Values from experiment

As measured, Pr (293 K) is found to have a density of 6773 kg/m³. As measured, Pt0.826Rh0.174 (annealed, composition converted from wt%, 273.15 K) is found to have a density of 19970 kg/m³. Sc(OH)3 (Im-3, γ) was studied experimentally, and its density equals 2650 kg/m³. K2S2O8 (298 K) was studied experimentally, and its density equals 2480 kg/m³. As measured, Fe2TiO5 (Cmcm, pseudobrookite) is found to have a density of 4390 kg/m³. As measured, CaC2 (293 K) is found to have a density of 2210 kg/m³. Y0.214Zr0.786O1.893 (cubic stabilized zirconia, 20 wt% Y2O3) was studied experimentally, and its density equals 5910 kg/m³. Fe81.6Ga18.4 (Galfenol, typical value) was studied experimentally, and its density equals 7800 kg/m³. As measured, H2 (β) is found to have a density of 89 kg/m³. Fe0.95O was studied experimentally, and its density equals 5700 kg/m³. Mo2B5 (R-3m, Mo2B5 type) was studied experimentally, and its density equals 7480 kg/m³. Si3N4 (single crystal or bulk) was studied experimentally, and its density equals 3100 kg/m³. As measured, GaAs is found to have a density of 5370 kg/m³. As measured, Ba (Im-3m, bcc, 293 K) is found to have a density of 3594 kg/m³. As measured, Al (273 to 673 K) is found to have a density of 2720 kg/m³. Pb (milled) was studied experimentally, and its density equals 11300 kg/m³. As measured, Al is found to have a density of 2643 kg/m³. H2O (ice, 273 K) was studied experimentally, and its density equals 917 kg/m³. As measured, ScOOH (Cmcm, orthorhombic) is found to have a density of 3020 kg/m³. As measured, Sm2O3 (C2/m, monoclinic) is found to have a density of 7680 kg/m³. WSi2 (I4/mmm, C11b) was studied experimentally, and its density equals 9870 kg/m³. As measured, CrN (cubic) is found to have a density of 6140 kg/m³. As measured, CrCl2 (298 K) is found to have a density of 2878 kg/m³. As measured, Cr (1800 K) is found to have a density of 6700 kg/m³. LiH (900 K) was studied experimentally, and its density equals 702.4 kg/m³. Bi (polycrystal, 400 K) was studied experimentally, and its density equals 9750 kg/m³. GaPO4 (alpha-quartz type, 298 K) was studied experimentally, and its density equals 3570 kg/m³. Mg(NO3)2 (approximate) was studied experimentally, and its density equals 2300 kg/m³. As measured, Si (cubic) is found to have a density of 2300 kg/m³. Li2B4O7 was studied experimentally, and its density equals 2439 kg/m³. Na2CO3(H2O)10 was studied experimentally, and its density equals 1425 kg/m³. As measured, Pt (100 K) is found to have a density of 21550 kg/m³.